composition	unit cell (experimental)
Si (diamond, 290 K)	a = 5.42 Å
Co3N (hexagonal)	a = 2.66 Å, c = 4.35 Å
Na (P63/mmc, hcp, 5 K)	a = 3.77 Å, c = 6.15 Å
Cu(UO2)2(AsO4)2(H2O)8 (zeunerite, tetragonal)	a = 7.13 Å
Li3GaF6 (β (β-Li3VF6 type))	a = 14.37 Å, b = 8.57 Å, c = 9.98 Å
Pb3CuO2(OH)2Cl2 (chloroxiphite)	a = 10.36 Å, b = 5.74 Å
CuKPO4	a = 17.94 Å
Nb0.01V0.5Ti0.49 (Im-3m, β (bcc))	a = 3.17 Å
VO2 (VO2 (B))	c = 6.43 Å
(NH4)2BeF4 (orthorhombic, 298 K)	b = 10.39 Å, c = 5.89 Å
CaS (Fm-3m, cubic)	a = 5.68 Å
Mn2(PO4)(OH) (triploidite)	a = 12.37 Å, b = 13.3 Å, c = 9.94 Å
BiSe (P-3m1, nevskite)	a = 4.18 Å, c = 22.8 Å
BN (F-43m, zincblende)	a = 3.61 Å
HgBa2CaCu2O6 (Hg-1212)	a = 3.86 Å, c = 12.6 Å
MgAl2(PO4)2(OH)2(H2O)8 (gordonite)	a = 5.24 Å, b = 10.49 Å, c = 6.96 Å
Ba2Fe30O46 (X-type)	a = 5.88 Å, c = 84.11 Å
Tb2SnS5 (orthorhombic, alternative setting, a and b interchanged)	a = 11.15 Å, b = 7.75 Å, c = 3.87 Å
Na2Ca2Al6Si9O30(H2O)8 (mesolite)	a = 18.41 Å, b = 56.65 Å, c = 6.55 Å
Hg2Mn2SF6 (Fd-3m, powder, pyrochlore)	a = 10.95 Å
AlF(OH)2 (zharchikhite)	a = 5.16 Å, b = 7.84 Å, c = 5.18 Å
La (Im-3m, γ, bcc, high-temperature phase, 868 C to melting point)	a = 4.26 Å
DyMnO3 (GdFeO3 type, Pbnm setting)	a = 5.32 Å, b = 5.82 Å, c = 7.38 Å
Ga0.36In0.64P (polycrystal, 300 K)	a = 5.72 Å